[experimental] CuAl2 (θ (tetragonal)): unit cell = a = 6.07 Å, c = 4.87 Å
[experimental] LuGaMnO4 (R-3m, (1,1)-type): unit cell = a = 3.427 Å
[experimental] K3ZrF7 (Fm-3m, cubic): unit cell = a = 8.988 Å
[experimental] EuGa2As2 (monoclinic, 100 K): unit cell = a = 9.495 Å, b = 4.029 Å, c = 12.424 Å
[experimental] C3N4 (cubic (c-C3N4), primitive, recovered to ambient from 21 GPa and 1800 K): unit cell = a = 3.878 Å
[experimental] EuCl3 (P63/m, Y(OH)3 type): unit cell = a = 7.37 Å, c = 4.13 Å
[experimental] PbGeS3 (monoclinic): unit cell = a = 7.224 Å
[experimental] CeO1.522 (P-3m1, A-type hexagonal): unit cell = a = 3.889 Å, c = 6.054 Å
[experimental] MnSiO3 (rhodonite): unit cell = c = 12.2 Å
[experimental] Ni5P4 (Ni5P4 type): unit cell = a = 6.797 Å
[experimental] Mn (γ, face-centred tetragonal, 298 K): unit cell = a = 3.782 Å, c = 3.54 Å
[experimental] Ca5C60 (simple cubic): unit cell = a = 14.01 Å